Na2SrGeS4 (trigonal) | experimental | unit cell a = 23.54 Å, c = 6.95 Å